Experiments find that La2Ti2O7 (powder) has a band gap of 3.8 eV.
Experiments find that SrTaO2N (I4/mcm, tetragonal perovskite) has a band gap of 2.1 eV.
Experiment gives Cu2O (series limit of exciton lines, low temperature, optical absorption) a band gap of 2.17 eV.
Experiments find that SrTiO3 (film, MBE film on GaAs) has a band gap of 3.3 eV.
Experiment gives Si0.8C0.2 (amorphous, film, plasma-deposited from SiH4 and C2H4) a band gap of 2.0 eV.
Experiment gives RbBr a band gap of 7.2 eV.
Experiments find that ZnSe (F-43m, zinc blende) has a band gap of 2.68 eV.
Experiment gives Cu2S (hexagonal, p-type) a band gap of 1.2 eV.
Experiments find that SiC (R3m, 24R, indirect, exciton energy gap, optical absorption, 476 K) has a band gap of 2.67 eV.
Experiment gives MgO (ground-state structure, not zinc-blende) a band gap of 7.67 eV.
Experiments find that Te (trigonal, 10 K) has a band gap of 0.33 eV.
Experiment gives P (red, electrical and photoconductivity measurements) a band gap of 1.61 eV.